Q: What vacancy formation energy has been measured for Fe0.61Al0.39 (effective formation enthalpy)?
A: 0.98 eV.

Task: give the experimental result for U (polycrystal, depleted uranium foil).
Answer: vacancy formation energy 1.6 eV

Task: give the experimental result for Mg (P63/mmc, hcp, one of two values listed).
Answer: vacancy formation energy 0.89 eV

Q: What vacancy formation energy has been measured for Ta (Im-3m, bcc)?
A: 3.1 eV.

Task: give the experimental result for Mg.
Answer: vacancy formation energy 0.9 eV

Task: give the experimental result for Nb2O5 (doubly ionised vacancy, oxygen released as 1/2 O2 gas, for O).
Answer: vacancy formation energy 4.4 eV

Q: What vacancy formation energy has been measured for Sn (assignment to single vacancy uncertain)?
A: 0.51 eV.

Task: give the experimental result for W.
Answer: vacancy formation energy 3.6 eV

Task: give the experimental result for Fe3Si (Fm-3m, DO3, approximate, stoichiometric composition, for Fe).
Answer: vacancy formation energy 0.75 eV

Q: What vacancy formation energy has been measured for Cd (hcp, monovacancy)?
A: 0.47 eV.

Task: give the experimental result for Cu (approximate value, monovacancy).
Answer: vacancy formation energy 1.15 eV

Task: give the experimental result for Al.
Answer: vacancy formation energy 0.64 eV

Task: give the experimental result for Sn.
Answer: vacancy formation energy 0.51 eV

Task: give the experimental result for V (for V).
Answer: vacancy formation energy 2.1 eV

Q: What vacancy formation energy has been measured for Cu (recommended value)?
A: 1.28 eV.

Q: What vacancy formation energy has been measured for Cu?
A: 1.14 eV.

Q: What vacancy formation energy has been measured for Ni76Al24 (Pm-3m, L1_2, nominal value)?
A: 1.6 eV.

Task: give the experimental result for W (bcc, monovacancy).
Answer: vacancy formation energy 3.5 eV

Q: What vacancy formation energy has been measured for Bi (rhombohedral)?
A: 0.35 eV.

Q: What vacancy formation energy has been measured for Ni (Fm-3m, fcc)?
A: 1.7 eV.

Q: What vacancy formation energy has been measured for Ag (for Ag)?
A: 1.01 eV.

Task: give the experimental result for Au (near melting point, for Au).
Answer: vacancy formation energy 0.94 eV

Q: What vacancy formation energy has been measured for Al (monovacancy, for Al)?
A: 0.66 eV.

Task: give the experimental result for Au.
Answer: vacancy formation energy 0.97 eV